Li4GeO4 (orthorhombic, mean over smaller, more regular LiO4 tetrahedron, for Li-O) was studied experimentally, and its bond length equals 1.93 Å.
As measured, NaBSi3O8 (reedmergnerite, mean over T2m tetrahedron, for Si-O) is found to have a bond length of 1.622 Å.
KReO4 (for Re-O) was studied experimentally, and its bond length equals 1.719 Å.
As measured, La0.65Sr0.35MnO3 (rhombohedral perovskite, for Mn-O) is found to have a bond length of 1.954 Å.
As2Te3 (6-coordinate As site, for As-Te) was studied experimentally, and its bond length equals 2.86 Å.
NbS3 (short metal-metal pair distance in paired chain, for Nb-Nb) was studied experimentally, and its bond length equals 3.04 Å.
Fe2SiO4 (Pnma, olivine type, T-O(2) bond of tetrahedron, for Si-O) was studied experimentally, and its bond length equals 1.653 Å.
As measured, KN3 (I4/mcm, for N-N) is found to have a bond length of 1.18 Å.
CoSb3 (Im-3, skutterudite, shorter edge of pnicogen ring, for Sb-Sb) was studied experimentally, and its bond length equals 2.891 Å.
SnCl3(PO2Cl2)(POCl3) (in PO2Cl2 group, one of two inequivalent bonds, for P-O) was studied experimentally, and its bond length equals 1.498 Å.
MgSO4(H2O)4 (water 4, H2, for O-H) was studied experimentally, and its bond length equals 0.98 Å.
As measured, Po (Pm-3m, simple cubic, for Po-Po, 298 K) is found to have a bond length of 3.34 Å.